Experimental results

Ni (at 0.90 of melting temperature, for Ni) by measurement -> diffusion coefficient 5.6e-10 cm²/s
GaAs (self-diffusion, near the melting point, for As) by measurement -> diffusion coefficient 2e-12 cm²/s
Si (for Si, 1667 K) by measurement -> diffusion coefficient 2.3e-12 cm²/s
Ni3S2 (polycrystal, derived from sulfidation rate constant of growing scale, for Ni, 873 K) by measurement -> diffusion coefficient 1.5e-07 cm²/s
Ge (co-diffusion with P from InGaP layer, enhanced by p-n junction field, for Ga, 908 K) by measurement -> diffusion coefficient 1.4e-15 cm²/s
UO2 (effective, from in-pile release analysis, for Xe, 1562 K) by measurement -> diffusion coefficient 1.15e-14 cm²/s
Zr (P63/mmc, α, random crystal orientation, for Cu, 1008 K) by measurement -> diffusion coefficient 3.4e-09 cm²/s
Ge (amorphous, ion-implanted amorphous layer, at B concentration 3e19 cm-3, for B, 773 K) by measurement -> diffusion coefficient 1.7e-14 cm²/s
GaAs (Si-doped, n-type, 3e18 cm-3 electrons as grown, for Ga, 1073 K) by measurement -> diffusion coefficient 9.86e-16 cm²/s
Fe (austenite, 3 at% C, for C, 1401 K) by measurement -> diffusion coefficient 1.39e-06 cm²/s
Pb (fcc, 1 at% Mg, for Mg, 523 K) by measurement -> diffusion coefficient 6.9e-10 cm²/s
Fe (initial concentration 0-1.3 at% W, for W, 1553 K) by measurement -> diffusion coefficient 3.7e-10 cm²/s
Nb (α, at 0.09 H/Nb, for H, 473 K) by measurement -> diffusion coefficient 2e-05 cm²/s
Fe (chemical diffusion, initial 35 at% Si, for Si, 1423 K) by measurement -> diffusion coefficient 1.45e-08 cm²/s
Si (for Bi, 1429 K) by measurement -> diffusion coefficient 1e-13 cm²/s
CoFe2O4 (spinel, self-diffusion, for Co, 1403 K) by measurement -> diffusion coefficient 3.5e-11 cm²/s
Fe (Im-3m, α, zone-refined iron, for H, 298 K) by measurement -> diffusion coefficient 6.05e-05 cm²/s
Be (volume diffusion, 300 h anneal, for C, 620 K) by measurement -> diffusion coefficient 5.2e-14 cm²/s
Ag (for O, 1073 K) by measurement -> diffusion coefficient 1.8e-05 cm²/s
SiO2 (amorphous, film, for Sb, 1373 K) by measurement -> diffusion coefficient 1e-16 cm²/s
Pb (initial concentration 2 at% Bi, for Bi, 493 K) by measurement -> diffusion coefficient 4.8e-11 cm²/s
La0.6Sr0.4Co0.6Ni0.4O3 (perovskite, tracer, oxygen-nonstoichiometric O3-x, for O, 973 K) by measurement -> diffusion coefficient 2e-09 cm²/s
Fe (Im-3m, β (paramagnetic bcc), for Fe, 1154 K) by measurement -> diffusion coefficient 2.78e-11 cm²/s
LiNi0.33Mn0.33Co0.33O2 (layered, approximate, for Li, 298 K) by measurement -> diffusion coefficient 3e-10 cm²/s